Measured properties

Experiment gives SiC (hexagonal, 75 K) a linear thermal expansion coefficient of 0.09 10⁻⁶/K. Experiment gives Y (in the basal plane, 100 K) a linear thermal expansion coefficient of 2.9 10⁻⁶/K. Experiment gives MgF2 (P42/mnm, in the basal plane, 300 K) a linear thermal expansion coefficient of 8.9 10⁻⁶/K. Experiments find that W (300 K) has a linear thermal expansion coefficient of 3.95 10⁻⁶/K.